compound, source, unit cell
CsAl(SO4)2(H2O)12 (alum (H4_13)), experimental, a = 12.33 Å
"O2 (solid, 48 K)", experimental, a = 6.84 Å
"HgSb4S8 (livingstonite, short axis taken as c, 298 K)", experimental, "a = 30.567 Å, b = 21.485 Å, c = 4.015 Å"
KAlSi3O8 (potassium feldspar), experimental, "a = 8.57 Å, b = 12.98 Å, c = 7.2 Å"
"La2CuO4 (polycrystal, orthorhombic)", experimental, "a = 5.356 Å, b = 5.402 Å, c = 13.153 Å"
MoSi2 (I4/mmm), experimental, "a = 3.206 Å, c = 7.877 Å"
"KFe3(OH)6(SO4)2 (R-3m, jarosite)", experimental, "a = 7.315 Å, c = 17.224 Å"
"CdGeP2 (I-42d, chalcopyrite)", experimental, "a = 5.738 Å, c = 10.765 Å"
"Sr0.6Ba0.4Nb2O6 (P4bm, tetragonal tungsten bronze)", experimental, "a = 12.467 Å, c = 3.938 Å"
Ca(NH3)6I2 (J1_1 (K2PtCl6 type)), experimental, a = 11.26 Å
UO2MoO4(H2O)4 (umohoite), experimental, "a = 14.3 Å, b = 7.5 Å, c = 6.38 Å"
SbZr2 (hexagonal), experimental, "a = 8.4 Å, c = 5.6 Å"
"ZrSe2 (P-3m1, CdI2 type)", experimental, "a = 3.771 Å, c = 6.148 Å"
"ZrGa (I41/amd, α, MoB type)", experimental, "a = 3.865 Å, c = 20.56 Å"
"Re (hexagonal, 298 K)", experimental, "a = 2.762 Å, c = 4.457 Å"
"Si38Te16 (P-43n, clathrate-I)", experimental, a = 10.456 Å
La2O3 (body-centred cubic), experimental, a = 11.3 Å
SnO2 (tetragonal), experimental, "a = 4.737 Å, c = 3.185 Å"
"Bi2BaNb2O9 (I4/mmm, Aurivillius)", experimental, "a = 3.93 Å, c = 25.658 Å"
"HfFe6Ga6 (I4/mmm, ThMn12 type)", experimental, "a = 8.63 Å, c = 4.72 Å"
Ag7GeS5I (cubic), experimental, a = 10.712 Å
K2HgFe(NO2)6 (J2_1 or related type), experimental, a = 10.24 Å
Mn2Y(AsO4)(OH)4 (retzian), experimental, "a = 5.67 Å, b = 12.03 Å, c = 4.863 Å"
Na2Ga2GeSSe5 (orthorhombic), experimental, "a = 12.987 Å, b = 23.653 Å, c = 7.519 Å"